Measured properties

[experimental] Fe (bcc, to hcp): transition pressure = 10 GPa